Experimental results

| formula | band gap [eV], measured |
|---|---|
| CuGaSe2 (chalcopyrite, low temperature) | 1.73 |
| CuInSe2 (I-42d, chalcopyrite, direct) | 1.01 |
| ZrO2 | 5.2 |
| ZnO (n-type) | 3.37 |